When BaTiO3 (ceramic, piezoelectric ceramic) is measured, the static permittivity is 1350. When Ba0.99Bi0.005Na0.005TiO3 (ceramic, at 1 kHz, 298 K) is measured, the static permittivity is 2936. When CdS (clamped; hexagonal, class 6mm, along c) is measured, the static permittivity is 9.53. When KNO2 (305 K) is measured, the static permittivity is 25. When (K0.5Na0.5NbO3)0.995(SrTiO3)0.005 (ceramic, at 10 kHz, 97.1% dense) is measured, the static permittivity is 448. When Gd2(MoO4)3 (constant strain (clamped), at 1 kHz, 298 K) is measured, the static permittivity is 9.5. Researchers measured BaMg0.30Ta0.60Ti0.10O3 (complex perovskite, at microwave frequency) and found that its static permittivity is 26.3. Researchers measured Be3Al2Si6O18 (beryl, at 0.01 MHz, in the basal plane, 298 K) and found that its static permittivity is 7.02.